Values from experiment

As measured, GdFe4.2Ga7.8 (I4/mmm, ThMn12 type) is found to have a unit cell of a = 8.72 Å, c = 5.083 Å.
U (β, tetragonal) was studied experimentally, and its unit cell equals a = 10.759 Å, c = 5.656 Å.
As measured, Li3AlN2 (cubic) is found to have a unit cell of a = 9.47 Å.
As measured, ZnO (P63mc, wurtzite, 300 K) is found to have a unit cell of a = 3.249 Å, c = 5.207 Å.
Yb(OH)3 (hexagonal) was studied experimentally, and its unit cell equals a = 6.22 Å, c = 3.5 Å.
Co2Al5 (P63/mmc, Co2Al5 type) was studied experimentally, and its unit cell equals a = 7.671 Å, c = 7.608 Å.
Sr2SnS4 (orthorhombic, alternative orthorhombic cell) was studied experimentally, and its unit cell equals a = 15.9 Å, b = 8.3 Å, c = 11.62 Å.
SrFeO2.86 (perovskite) was studied experimentally, and its unit cell equals a = 3.859 Å.
Mo15Cr20Si65 (P6222, C40) was studied experimentally, and its unit cell equals a = 4.457 Å, c = 6.459 Å.
NiSi2 (Fm-3m, C1) was studied experimentally, and its unit cell equals a = 5.4 Å.
As measured, PbAl3(OH)6(AsO4)(SO4) (R-3m, hidalgoite) is found to have a unit cell of a = 7.071 Å, c = 16.975 Å.
As measured, Ca is found to have a unit cell of a = 5.57 Å.
As measured, Co2FeGa (298 K) is found to have a unit cell of a = 5.737 Å.
As measured, Rb2Mo3O10 (K2Mo3O10 type) is found to have a unit cell of a = 14.19 Å, b = 8.12 Å, c = 9.23 Å.
As measured, Co (P63/mmc, hcp, along c) is found to have a unit cell of c = 4.069 Å.
MgFe2O4 (Fd-3m, spinel, synthetic) was studied experimentally, and its unit cell equals a = 8.383 Å.
As measured, Zn2Fe(PO4)2(H2O)4 (phosphophyllite) is found to have a unit cell of a = 10.378 Å, b = 5.084 Å, c = 10.553 Å.
As measured, SrPd2Sb2 (P4/nmm, polycrystal, CaBe2Ge2 type, low-Tc (1.4 K) superconducting phase, minor impurity phase present, along a, 298 K) is found to have a unit cell of a = 4.653 Å.
PtPo2 (Cd(OH)2 type (tentative)) was studied experimentally, and its unit cell equals a = 4.104 Å, c = 5.606 Å.
InSbO4 (P42/mnm, rutile type) was studied experimentally, and its unit cell equals a = 4.74 Å, c = 3.215 Å.
As measured, Th0.36Y0.18WO4 (cubic) is found to have a unit cell of a = 7.125 Å.
WTe2 (orthorhombic WTe2 type) was studied experimentally, and its unit cell equals c = 14.054 Å.
As measured, CdCO3 (R-3c, calcite type (otavite), 299 K) is found to have a unit cell of a = 4.92 Å, c = 16.298 Å.
GdCo2 was studied experimentally, and its unit cell equals a = 7.28 Å.
ThO2 (Fm-3m, fluorite type) was studied experimentally, and its unit cell equals a = 5.57 Å.
As measured, TmFe6.5Ga5.5 (I4/mmm, ThMn12 type) is found to have a unit cell of a = 8.576 Å, c = 5.054 Å.
As measured, Na2H2Si4O10(H2O)4 (makatite, synthetic) is found to have a unit cell of a = 7.388 Å, b = 18.094 Å, c = 9.523 Å.
NdS2 (tetragonal) was studied experimentally, and its unit cell equals a = 4.022 Å, c = 8.031 Å.
Bi12TiO20 (sillenite) was studied experimentally, and its unit cell equals a = 10.177 Å.
As measured, Na0.58Mn2O4(H2O)1.5 (powder, birnessite, subcell) is found to have a unit cell of a = 5.175 Å, b = 2.85 Å, c = 7.337 Å.
As measured, Ag3PO4 (P-43n, cubic) is found to have a unit cell of a = 6.004 Å.
As measured, Sc2FeRuRh4B2 (P4/mbm, 298 K) is found to have a unit cell of a = 9.349 Å, c = 3.019 Å.